Reported measurements

When Rh2Ga9 (Rh2Ga9 type) is measured, the unit cell is a = 6.401 Å, b = 6.394 Å, c = 8.752 Å. Researchers measured NiO (fcc lattice) and found that its unit cell is a = 4.195 Å. Researchers measured K2Cr2O7 (α, triclinic) and found that its unit cell is a = 7.5 Å, b = 13.4 Å, c = 7.38 Å. Researchers measured Ag2PtCl6 (powder, cubic) and found that its unit cell is a = 9.93 Å.